Table 3. Bandgap of some solids
Material	E_g (eV)
Al2Y	0
Y3Al5O12	6.5